Reported measurements

[measured] TmFeO3 (orthorhombic, canted): magnetic order = antiferromagnetic
[measured] ZnFe2O4 (Fd-3m, spinel): magnetic order = antiferromagnetic